Laboratory data

In the laboratory, Pb9Sb10S23ClO0.5 (pillaite) shows a unit cell of a = 49.65 Å.

According to lab measurements, YbSe (Fm-3m) has a unit cell of a = 5.934 Å.

According to lab measurements, SrZn1.5Mn0.5Fe16O27 (P63/mmc, powder, W-type hexaferrite) has a unit cell of a = 5.905 Å, c = 32.82 Å.

According to lab measurements, Cu2S (high-digenite, cubic (I), 738 K) has a unit cell of a = 5.725 Å.

In the laboratory, CsNiCrF6 (powder, cubic) shows a unit cell of a = 10.28 Å.

According to lab measurements, ZnIn2Te4 (β, chalcopyrite type) has a unit cell of a = 6.11 Å, c = 12.22 Å.

According to lab measurements, Cs3PrF7 (cubic, (NH4)3ZrF7 type) has a unit cell of a = 9.926 Å.

According to lab measurements, YS (Fm-3m, NaCl type, 298 K) has a unit cell of a = 5.493 Å.

According to lab measurements, CrAs (MnP type, setting with c as NiAs-type hexagonal axis, 298 K) has a unit cell of a = 3.463 Å, b = 6.212 Å, c = 5.649 Å.

In the laboratory, NaVPO4F (I4/mmm, tetragonal) shows a unit cell of a = 6.387 Å, c = 10.734 Å.

According to lab measurements, Na2Mg3Fe2Si8O22(OH)2 (magnesioriebeckite, I2/m cell setting, 298 K) has a unit cell of a = 10.04 Å, b = 18.02 Å, c = 5.28 Å.

In the laboratory, RbErO2 (R-3m, α-NaFeO2 type) shows a unit cell of a = 3.45 Å, c = 19.4 Å.

According to lab measurements, B3Ru7 (P63mc, D10_2 (Fe3Th7 type)) has a unit cell of a = 7.465 Å, c = 4.715 Å.

According to lab measurements, TlS (I4/mcm, B37) has a unit cell of a = 7.81 Å.

According to lab measurements, CoS (P63/mmc, NiAs type, composition may deviate from nominal) has a unit cell of a = 3.37 Å, c = 5.18 Å.

According to lab measurements, Er(OH)3 has a unit cell of a = 6.23 Å, c = 3.5 Å.